Laboratory data

| composition | Grüneisen parameter, measured |
|---|---|
| Na | 1.14 |
| AgBr (from thermal expansion, compressibility and heat capacity) | 2.1 |
| NiO (trigonal, 296 K) | 1.391 |
| Fe2SiO4 (Pnma, fayalite (olivine)) | 1.21 |
| Al2O3 (polycrystal) | 1.34 |
| Be (heat capacity taken from Debye model, 298 K) | 1.28 |
| MgO (Fm-3m, periclase, 298 K) | 1.55 |
| Mo (bcc, from expansion, compressibility and heat capacity, 298 K) | 1.57 |
| Ge (298 K) | 0.8 |
| H2O (P63/mmc, ice Ih (hexagonal), 80 to 265 K) | 0.6 |
| Ca3Fe2(SiO4)3 (andradite, at normal volume (V/V0 = 1)) | 1.1 |
| CsBr (CsCl type, 140 K) | 2.07 |
| SiO2 (α-quartz, low-temperature limit, T approaching 0 K, in the basal plane) | 0.8 |
| NaBr | 1.72 |
| TiO2 (P42/mnm, rutile, thermal, from Hill average bulk modulus, 298 K) | 1.657 |
| KCl (283 K) | 1.47 |
| Ne (solid, low-temperature limit, approximate) | 2.58 |
| CaMgSi2O6 (diopside, from measured expansion, bulk modulus and heat capacity, 298 K) | 0.898 |
| NaCl (450 K) | 1.62 |
| ZnF2 (P42/mnm, rutile, thermodynamic, from Hill average bulk modulus, 296 K) | 0.969 |
| K (bcc) | 1.34 |
| Cu (high-temperature harmonic limit, corrected to fixed volume) | 2 |
| Fe (298 K) | 1.59 |
| Si (nominal value, 300 K) | 0.4 |
| Co | 1.95 |
| Pb (high-temperature harmonic limit, corrected to fixed volume) | 2.6 |
| Te (298 K) | 1.28 |
| MgAl2O4 (500 K) | 1.3 |
| ZnO (P63mc, wurtzite, thermodynamic, from expansion, bulk modulus and heat capacity, 298 K) | 0.801 |
| MgO (Fm-3m, NaCl structure) | 1.54 |
| Mg2SiO4 (Pnma, forsterite, 298 K) | 1.23 |
| Pd (fcc, from expansion, compressibility and heat capacity, 298 K) | 2.23 |